formula & method & density [g/cm³] \\
\hline
Sc2S3 & experiment & 2.91 \\
Eu3(BO3)2 (R-3c, rhombohedral) & experiment & 6.31 \\
LiAlSi4O10 (Pc, petalite) & experiment & 2.4 \\
S (rhombic, printed as specific gravity) & experiment & 2.07 \\
PbS (galena, approximate specific gravity of mineral) & experiment & 7.5 \\
Hg (solid, solid at melting point) & experiment & 14.17 \\
La0.33NbO3 (perovskite, from unit-cell volume) & experiment & 5.133 \\
GaN (P63mc, wurtzite, 300 K) & experiment & 6.0865 \\
Na3AlH6 & experiment & 1.455 \\
V (initial density of shock-compression sample) & experiment & 6.1 \\
KAlSi3O8 (potash feldspar) & experiment & 2.56 \\
Na3.40Eu2.60InP4 (hexagonal, 200 K) & experiment & 4.12 \\